Reported measurements

[measured] MnCu2Al (Fm-3m, β', D0_3): unit cell = a = 5.968 Å
[measured] InCl3 (AlCl3 type): unit cell = a = 6.41 Å, b = 11.1 Å, c = 6.31 Å
[measured] Mn2P (P-62m, C22): unit cell = a = 6.059 Å, c = 3.44 Å
[measured] PbCrO4 (crocoite): unit cell = a = 7.16 Å
[measured] CuAlO2 (R-3m, powder, delafossite): unit cell = a = 2.852 Å, c = 16.83 Å
[measured] Al1.81N0.19O2.43 (γ, 19 mol% AlN): unit cell = a = 7.932 Å
[measured] Na2S (Fm-3m, C1): unit cell = a = 6.523 Å
[measured] K2OsO2Cl4 (S1_2): unit cell = a = 7 Å, c = 8.77 Å
[measured] Ti (Im-3m, β (bcc), high-temperature phase): unit cell = a = 3.33 Å
[measured] NH4NO3 (cubic, stable above 125 C): unit cell = a = 4.4 Å
[measured] BaAg2Sn2 (I4/mmm, ThCr2Si2 type): unit cell = a = 4.81 Å, c = 11.35 Å
[measured] K2B4O7 (triclinic): unit cell = b = 9.56 Å
[measured] Cs (4.2 K): unit cell = a = 6.045 Å
[measured] TiB (FeB type): unit cell = c = 4.542 Å
[measured] Rb3Ti2Br9 (hexagonal): unit cell = a = 7.4 Å, c = 18.36 Å
[measured] Ni0.5Mg0.5Al2O4 (Fd-3m, powder, spinel, quenched from 1273 K, 294 K): unit cell = a = 8.066 Å
[measured] Cu2SnS3 (mohite): unit cell = a = 6.64 Å, b = 11.51 Å, c = 19.93 Å
[measured] RhBi (P63/mmc, B8): unit cell = a = 4.08 Å, c = 5.66 Å
[measured] Na3AlSiTe4 (monoclinic): unit cell = a = 7.47 Å, b = 4.34 Å, c = 8.52 Å
[measured] LaAlO3 (pseudocubic cell): unit cell = a = 3.788 Å
[measured] NiOOH(H2O)0.51 (γ-NiOOH, rhombohedral, hexagonal axes; contains small amounts of interlayer alkali ions): unit cell = a = 2.8 Å, c = 20.65 Å
[measured] (NH4)7H2ZnMnW11O40(H2O)13 (cubic): unit cell = a = 22.18 Å
[measured] Ag0.93Cu1.07S (form II (hexagonal), 373 K): unit cell = a = 4.138 Å, c = 7.105 Å
[measured] Gd2Zr2O7: unit cell = a = 10.52 Å
[measured] K2NiF4 (I4/mmm, K2NiF4 type): unit cell = a = 4.01 Å, c = 13.08 Å
[measured] Cu2CdSnS4 (tetragonal): unit cell = a = 5.582 Å
[measured] CuBiS2 (emplectite): unit cell = a = 6.144 Å, b = 14.525 Å, c = 3.925 Å
[measured] MnNb2O6 (columbite): unit cell = c = 5.091 Å
[measured] LiIn(WO4)2: unit cell = a = 9.595 Å, b = 11.59 Å, c = 4.971 Å
[measured] Rb2KC60 (fcc): unit cell = a = 14.364 Å
[measured] BaSrTa2O7 (Dion-Jacobson): unit cell = a = 3.994 Å, b = 7.843 Å, c = 20.161 Å
[measured] LiI(H2O)3 (P63/mmc, hexagonal (H4_18)): unit cell = a = 7.45 Å, c = 5.45 Å